Laboratory data

LiFePO4 (olivine, axes with b longest, not standard Pnma setting) | experimental | unit cell a = 6.008 Å, b = 10.334 Å, c = 4.693 Å
Y1.82Ce0.18Mo3O12 (powder, orthorhombic, nominal Ce content, 413 K) | experimental | unit cell a = 10.379 Å, b = 10.38 Å, c = 10.603 Å
Bi(Bi2S3)9I3 | experimental | unit cell a = 15.63 Å, c = 4.02 Å
Li (Fm-3m, γ, fcc, cold worked, below -201 C) | experimental | unit cell a = 4.388 Å
Pr3Os4Ge13 (Pm-3n, Pr3Rh4Sn13 type) | experimental | unit cell a = 9.097 Å
Cs2DyCl5 (orthorhombic) | experimental | unit cell a = 15.231 Å, b = 9.549 Å, c = 7.498 Å
Al(OH)3 (gibbsite) | experimental | unit cell a = 8.64 Å, b = 5.07 Å, c = 9.72 Å
NiO | experimental | unit cell a = 4.17 Å
Ca8Al16Si24O80(H2O)24 (scolecite, nonstandard F1d1 cell setting) | experimental | unit cell b = 18.98 Å
Rb2CsC60 | experimental | unit cell a = 14.493 Å
CaSnO3 (perovskite, cubic or pseudocubic perovskite cell) | experimental | unit cell a = 3.92 Å
FeSbTe (arsenopyrite type, 298 K) | experimental | unit cell a = 6.543 Å
Si (Fd-3m, diamond) | experimental | unit cell a = 5.417 Å
Fe (Im-3m, α (bcc)) | experimental | unit cell a = 2.865 Å
La(Mg0.5Ir0.5)O3 (perovskite) | experimental | unit cell a = 7.92 Å
PrAlO3 (low-temperature orthogonal body-centred form, 151 to 205 K) | experimental | unit cell a = 5.34 Å, b = 7.48 Å, c = 5.32 Å
PbWO4 (raspite) | experimental | unit cell a = 13.555 Å, b = 4.976 Å, c = 5.561 Å
FeSe2 (marcasite, weighted average of three crystals, 198.2 K) | experimental | unit cell a = 4.788 Å, b = 5.778 Å, c = 3.582 Å
NiTa2Se7 (123 K) | experimental | unit cell a = 13.827 Å, b = 3.482 Å, c = 18.577 Å
Pb3Tm(PO4)3 (I-43d, powder, eulytite) | experimental | unit cell a = 10.306 Å
LiMnO4(H2O)3 (P63mc, LiClO4.3H2O type) | experimental | unit cell a = 7.78 Å, c = 5.39 Å
(La0.925Ba0.075)2CuO4 (orthorhombic) | experimental | unit cell a = 3.798 Å
TlSe (I4/mcm, tetragonal) | experimental | unit cell a = 8.03 Å, c = 7.01 Å
SiC (α, 300 K) | experimental | unit cell a = 3.09 Å, c = 15.1 Å
(NH4)3FeF6 (J2_1 or related) | experimental | unit cell a = 9.12 Å
KAl11O17 (P63/mmc, β-alumina, ion-exchanged from Na β-alumina with about 25% excess soda) | experimental | unit cell a = 5.596 Å, c = 22.729 Å
Pb19Sb13S35Cl7 (ardaite) | experimental | unit cell a = 22.09 Å, b = 21.11 Å, c = 8.05 Å
Pd3Pb2Se2 | experimental | unit cell c = 14.621 Å
(NO)Tb2(NO3)7(H2O)4 | experimental | unit cell a = 8.101 Å, b = 11.459 Å, c = 21.1 Å
BaTiO3 (tetragonal, bulk) | experimental | unit cell a = 3.992 Å, c = 4.036 Å
KUF6 (orthorhombic) | experimental | unit cell a = 5.61 Å, b = 11.46 Å, c = 7.96 Å
Bi2Sr2Ca3Cu4O12 (film, c-axis oriented MBE film, oxygen content not determined) | experimental | unit cell c = 43 Å